Laboratory data

composition, source, unit cell
"Mn3O4 (I41/amd, hausmannite, larger cell with Z = 8, 293 K)", measured, "a = 8.136 Å, c = 9.422 Å"
"V2GeC (P63/mmc, Cr2AlC type)", measured, "a = 3.001 Å, c = 12.25 Å"
"KAlSiO4 (kaliophilite, synthetic, 298 K)", measured, "a = 5.18 Å, c = 8.559 Å"
"Sr (γ, cI2, above 605 °C)", measured, a = 4.87 Å
"MgSiP2 (I-42d, chalcopyrite, 298 K)", measured, a = 5.721 Å
H (hexagonal), measured, "a = 3.75 Å, c = 6.12 Å"
"NiIn2S4 (Fd-3m, spinel, 298 K)", measured, a = 10.5 Å
"Pt (fcc, 293 K)", measured, a = 3.931 Å
"ZrO2 (P42/nmc, tetragonal, fluorite-type non-primitive cell, 1425 K)", measured, "a = 5.152 Å, c = 5.272 Å"
"Al65Cu20Co15 (decagonal quasicrystal, rounded period along tenfold axis, along c)", measured, c = 4 Å
"Tl4CdI6 (P4/mnc, Tl4HgBr6 type)", measured, "a = 9.222 Å, c = 9.603 Å"
"U3O7 (α, tetragonal)", measured, "a = 5.472 Å, c = 5.397 Å"
Li3GaN2 (Ia-3), measured, a = 9.605 Å
"Y2Ti2O7 (Fd-3m, pyrochlore)", measured, a = 10.09 Å
PbSeO3 (orthorhombic), measured, "a = 7.893 Å, b = 6.796 Å, c = 5.487 Å"
CsCl (300 K), measured, a = 4.1 Å